Experimental results

Researchers measured SnO2 (film, 3e+20 carriers per cm³, degenerate n-type, magnetron sputtered film, 298 K) and found that its electron mobility is 13 cm²/(V s). Researchers measured ZnO (film, 3.1e+17 carriers per cm³, undoped n-type epitaxial film on a-plane sapphire, nominal, uncorrected for degenerate interface layer, in the basal plane, Hall, 300 K) and found that its electron mobility is 105 cm²/(V s). Researchers measured InSb (undoped, low field) and found that its electron mobility is 70000 cm²/(V s). When TiO2 (approximate value, 298 K) is measured, the electron mobility is 0.2 cm²/(V s). When GaSb is measured, the electron mobility is 4500 cm²/(V s). When Al0.08Ga0.92N (film, undoped, 1.3 um epitaxial layer on 6H-SiC, Hall, 77 K) is measured, the electron mobility is 258 cm²/(V s). Researchers measured ZnO (film, 1.7e+15 carriers per cm³, n-type, N-doped, Zn3N2 oxidized at 800 C, Hall) and found that its electron mobility is 57 cm²/(V s). Researchers measured GaN (bulk, not 2DEG) and found that its electron mobility is 800 cm²/(V s). When ZnSb (orthorhombic, 100 K) is measured, the electron mobility is 800 cm²/(V s). Researchers measured InSb (impurity concentration 1e18 cm-3, 298 K) and found that its electron mobility is 20000 cm²/(V s). When InAs (largest measured, nearly pure, 300 K) is measured, the electron mobility is 33000 cm²/(V s). Researchers measured CdF2 (Fm-3m) and found that its electron mobility is 19 cm²/(V s). Researchers measured In0.83Ga0.17As0.38P0.62 (film, 4e+16 carriers per cm³, undoped n-type LPE layer, nominal composition, Hall, 300 K) and found that its electron mobility is 1630 cm²/(V s). When GaAs (1e+18 carriers per cm³, doping density 1e18 cm-3) is measured, the electron mobility is 2000 cm²/(V s). Researchers measured Si (film, lamp-recrystallised 0.5 micron film on insulator, resistivity 1.2 ohm cm, Hall) and found that its electron mobility is 690 cm²/(V s). Researchers measured Ga2O3 (5.7e+18 carriers per cm³, β, optical mobility from plasma broadening, taking m*=0.28; n-type, Sn-doped, along a) and found that its electron mobility is 57 cm²/(V s). When GaN (3e+18 carriers per cm³, n-type, Ge-doped, neutron-irradiated 5 h, Hall) is measured, the electron mobility is 256 cm²/(V s). Researchers measured Ge (Fd-3m, diamond, 300 K) and found that its electron mobility is 3750 cm²/(V s). When TiO2 (P42/mnm, rutile, low defect density, terahertz mobility, along c, 298 K) is measured, the electron mobility is 8 cm²/(V s). When Al0.32In0.68N (film, 2.5e+20 carriers per cm³, unintentionally doped, on sapphire, Hall) is measured, the electron mobility is 3.2 cm²/(V s). Researchers measured GaAs (1.6e+16 carriers per cm³, n-type, neutron-transmutation doped, closely compensated, annealed 830 C, Hall, 298 K) and found that its electron mobility is 1250 cm²/(V s). Researchers measured Ga0.69In0.31As (Fe-doped, semi-insulating, Hall) and found that its electron mobility is 2400 cm²/(V s). When Ba7.77Al15.16Si31.07 (clathrate, n-type, degenerate, Hall, 298 K) is measured, the electron mobility is 7.4 cm²/(V s). When GdB4 (ceramic, 8e+21 carriers per cm³, single-band analysis, corrected for porosity, Hall, 293 K) is measured, the electron mobility is 27 cm²/(V s). Researchers measured ZnO (undoped, resistivity 7-30 ohm cm, drift, 298 K) and found that its electron mobility is 125 cm²/(V s). Researchers measured Te (hexagonal) and found that its electron mobility is 1300 cm²/(V s). When InSb (78 K) is measured, the electron mobility is 620000 cm²/(V s). When GaSb (300 K) is measured, the electron mobility is 3750 cm²/(V s). When GaAs (doped n-type, plasma frequency 383 cm-1, Hall) is measured, the electron mobility is 3020 cm²/(V s). When GaN (film, 7e+16 carriers per cm³, n-type, unintentionally doped, HVPE, 74 um thick, Hall, 293 K) is measured, the electron mobility is 880 cm²/(V s). When GaAs (pure, approximate, 298 K) is measured, the electron mobility is 8500 cm²/(V s). When In2O3 (film, 4e+20 carriers per cm³, Te-doped, 4.5 at.%, Hall) is measured, the electron mobility is 50 cm²/(V s).